Table 6. Energy gap of some solids
Material	$E_g$ (eV)
LiMgBi	0.4
HgMg3	0